CaGa2S4 has an energy gap of around 4.2 eV. The energy gap of K2Hg6S7 is approximately 1.51 eV.